When LaNi0.4Ga3.6 (I4/mmm, BaAl4 type) is measured, the unit cell is a = 4.371 Å, c = 10.4 Å.

Researchers measured YBa2Cu3O7 (orthorhombic) and found that its unit cell is a = 3.835 Å, b = 3.884 Å, c = 11.681 Å.

When NaNbO3 (orthorhombic perovskite, cell with long axis as a) is measured, the unit cell is a = 15.518 Å, b = 5.568 Å, c = 5.505 Å.

Researchers measured Ag2S (β, cubic) and found that its unit cell is a = 4.88 Å.

Researchers measured Ca4Mg(UO2)2(CO3)6F2(H2O)17 (albrechtschraufite, triclinic cell) and found that its unit cell is b = 13.406 Å.

Researchers measured NpOS (tetragonal) and found that its unit cell is a = 3.83 Å, c = 6.65 Å.

When Cr2Zr (hexagonal) is measured, the unit cell is c = 8.262 Å.

When Mo2C is measured, the unit cell is a = 3.01 Å, c = 4.74 Å.

When Sc (P63/mmc, β, hcp, 298 K) is measured, the unit cell is c = 5.24 Å.

Researchers measured ThRh3 (Pm-3m, L1_2) and found that its unit cell is a = 4.148 Å.

When ZnCo2Ge (Fm-3m, MnCu2Al type) is measured, the unit cell is a = 5.74 Å.

When Co71In18N11 (cubic) is measured, the unit cell is a = 3.85 Å.

Researchers measured FeS2 (marcasite) and found that its unit cell is a = 4.464 Å, b = 5.44 Å, c = 3.39 Å.

Researchers measured CsMnMoO3F3 (Fd-3m, powder, modified pyrochlore, RbNiCrF6 type) and found that its unit cell is a = 10.55 Å.

When Th8Al4H15.4 (I4/mcm, 83 K) is measured, the unit cell is a = 7.62 Å, c = 6.541 Å.

When RbC60 (body-centred orthorhombic polymer (ortho-I)) is measured, the unit cell is a = 9.138 Å.

Researchers measured Mo4O11 (orthorhombic (gamma-oxide)) and found that its unit cell is a = 24.4 Å, b = 5.45 Å, c = 6.7 Å.

Researchers measured Zn0.25Mg0.75(OH)2 and found that its unit cell is a = 3.1 Å, c = 4.77 Å.

Researchers measured Cs (Im-3m, bcc, 263 K) and found that its unit cell is a = 6.133 Å.

Researchers measured La0.7Ba0.291Ca0.009MnO3 (R-3c, polycrystal, rhombohedral perovskite) and found that its unit cell is a = 5.546 Å, c = 13.519 Å.

When Fe5Si3 (P63/mcm, D8_8) is measured, the unit cell is a = 6.73 Å, c = 4.7 Å.

When CoTe (P63/mmc, NiAs type (B8)) is measured, the unit cell is a = 3.9 Å, c = 5.37 Å.

When ZrRe2 (P63/mmc, C14) is measured, the unit cell is a = 5.259 Å, c = 8.615 Å.

Researchers measured LaCo4B (P6/mmm, CeCo4B type, 298 K) and found that its unit cell is c = 6.86 Å.